Measured properties

[lab-measured] Fe3N (P6322, ε, 298 K): saturation moment per atom = 1.49 μB
[lab-measured] Cu0.85Fe2.15O4 (Fd-3m, spinel, 10 K): saturation moment per atom = 0.3013 μB